In the laboratory, Si (film, LPCVD polycrystalline film, 0.2 um thick, deposited at 630 C) shows a Young's modulus of 160 GPa.
According to lab measurements, SiO2 (amorphous, fused quartz) has a Young's modulus of 73 GPa.
In the laboratory, Ce0.45Nd0.45Fe3.5Co0.5Sb12 (Im-3, skutterudite, p-type) shows a Young's modulus of 130 GPa.
In the laboratory, Ca shows a Young's modulus of 21 GPa.
In the laboratory, Fe (polycrystal, α, random orientation) shows a Young's modulus of 210 GPa.
According to lab measurements, W (polycrystal, hard wire) has a Young's modulus of 365 GPa.
In the laboratory, SiC (ceramic, commercial armor ceramic, density 3.12 g/cm3) shows a Young's modulus of 424 GPa.
In the laboratory, Al23O27N5 (ceramic, γ-AlON, cubic spinel structure) shows a Young's modulus of 315 GPa.
In the laboratory, Ni (film, electroplated microspecimen) shows a Young's modulus of 194 GPa.
In the laboratory, ZrP2O7 (ceramic, about 96% dense, pressureless sintered) shows a Young's modulus of 87 GPa.
According to lab measurements, Mg2Al4Si5O18 (ceramic, cordierite, 1473 K) has a Young's modulus of 100 GPa.
According to lab measurements, Co0.4849Al0.5131 (Pm-3m, polycrystal, B2, 1303 K) has a Young's modulus of 209 GPa.
According to lab measurements, SiC has a Young's modulus of 457 GPa.
According to lab measurements, Pb (polycrystal, average value) has a Young's modulus of 16 GPa.
According to lab measurements, Pt (polycrystal, 298 K) has a Young's modulus of 170 GPa.
According to lab measurements, Al (approximate) has a Young's modulus of 69 GPa.